Reported measurements

compound, source, formation enthalpy [kcal/mol]
AlAs (298 K), measured, -29.3